## Y2.4Eu0.6Ga1.26Fe3.74O12 (film, garnet)
Measured results
Curie temperature: 396 K

## Fe84B16 (amorphous)
Measured results
Curie temperature: 593 K

## Fe0.65Ni0.35 (fcc)
Measured results
Curie temperature: 530 K

## Pr2Fe14B
Measured results
Curie temperature: 550 K